Laboratory data

Cu (oxygen-free copper) | measured | linear thermal expansion coefficient 17 10⁻⁶/K
CaCO3 (R-3c, calcite, along c) | measured | linear thermal expansion coefficient 26 10⁻⁶/K